Reported measurements

When GaAs (hole trap (A-level), n-type host, tentative antisite assignment, for Ga antisite on As site) is measured, the defect level above the valence band is 400 meV.

When GaAs (acceptor, approximate value, assignment to carbon probable, for C) is measured, the defect level above the valence band is 26 meV.

When In0.53Ga0.47As (shallow acceptor, for Cd) is measured, the defect level above the valence band is 19 meV.

Researchers measured C (diamond, acceptor, thermal activation of conductivity, for B) and found that its defect level above the valence band is 370 meV.

When FeSi2 (Cmce, β, acceptor, Fe site, approximate, for Mn) is measured, the defect level above the valence band is 100 meV.

When GaAs (F-43m, zincblende, acceptor, substitutional on Ga site, neutral acceptor hole binding energy, for Mn) is measured, the defect level above the valence band is 112.4 meV.

When Ge (acceptor, substitutional, at liquid-helium temperature, for Ga) is measured, the defect level above the valence band is 11.1 meV.

Researchers measured InSb (acceptor, In site, thermal activation energy, for Mn) and found that its defect level above the valence band is 9.5 meV.

When GaAs (acceptor on As site, ground state, for C) is measured, the defect level above the valence band is 26.7 meV.

Researchers measured Hg0.7Cd0.3Te (film, 6e+16 carriers per cm³, acceptor, on Te site, slope over 25-70 K, for As) and found that its defect level above the valence band is 4.4 meV.

Researchers measured CuInSe2 (acceptor, p-type crystals, for Cu vacancy, 77 K) and found that its defect level above the valence band is 40 meV.

When Si (shallow acceptor, for Al) is measured, the defect level above the valence band is 67 meV.

When SiC (F-43m, 3C, shallow acceptor, for Al) is measured, the defect level above the valence band is 260 meV.

When ZnSe (shallow acceptor, for N) is measured, the defect level above the valence band is 111 meV.

When Si (acceptor, optical ionisation energy, for Al) is measured, the defect level above the valence band is 70.18 meV.

When GaSb (double acceptor, first level, identification tentative, for native defect (Ga antisite or Ga vacancy-Ga antisite complex)) is measured, the defect level above the valence band is 33 meV.

When InSb (acceptor, first level (singly ionized), for Ag) is measured, the defect level above the valence band is 27 meV.

Researchers measured GaAs (deep level, one of two listed, for Fe) and found that its defect level above the valence band is 520 meV.

When GaAs (film, acceptor, apparent activation energy of hole emission, for Cr) is measured, the defect level above the valence band is 780 meV.

When GaAs (acceptor, for Ag) is measured, the defect level above the valence band is 240 meV.

Researchers measured ZnO (film, acceptor, heavily Sb-doped p-type, thermal activation energy of luminescence, probably SbZn-2VZn complex, for Sb) and found that its defect level above the valence band is 140 meV.

When CdTe (acceptor on Te site, 1s3/2 ground state, for As) is measured, the defect level above the valence band is 92 meV.

Researchers measured Si (acceptor, for Tl) and found that its defect level above the valence band is 247.67 meV.

Researchers measured GaP (F-43m, zincblende, acceptor, Ga site, for Cd) and found that its defect level above the valence band is 96.5 meV.